Reported measurements

## Fe (along [111])
Experimental results
Young's modulus: 277 GPa

## TiAl (P4/mmm, L10)
Experimental results
Young's modulus: 175 GPa

## ZnS (polycrystal, CVD, standard grade)
Experimental results
Young's modulus: 74.5 GPa

## Ni (99.7% purity, 1073 K)
Experimental results
Young's modulus: 161.81 GPa

## NiO (fully dense, 298 K)
Experimental results
Young's modulus: 220 GPa

## ZrO2 (ceramic, sintered, 5% porosity)
Experimental results
Young's modulus: 152 GPa

## Al2O3 (filament, along its axis)
Experimental results
Young's modulus: 390 GPa

## Cu
Experimental results
Young's modulus: 128.6 GPa

## Mo (polycrystal, 293 K)
Experimental results
Young's modulus: 355 GPa

## Fe
Experimental results
Young's modulus: 196.5 GPa

## Si3N4 (ceramic, sintered, approximate typical value)
Experimental results
Young's modulus: 320 GPa

## Al (polycrystal, typical macroscopic value)
Experimental results
Young's modulus: 70 GPa